In the laboratory, Li0.39Zn0.2Ni0.02Fe2.39O4 (Fd-3m, spinel, tetrahedral A site, for Fe) shows a hyperfine field of 39.4 T.

According to lab measurements, NdCo4B (1a site, for Nd, 4.2 K) has a hyperfine field of 351.6 T.

In the laboratory, YFe11Ti (I4/mmm, ThMn12 type, 8i site, for Fe, 80 K) shows a hyperfine field of 30.8 T.

According to lab measurements, BaFeO3 (saturation value (T = 0 K), for Fe) has a hyperfine field of 24 T.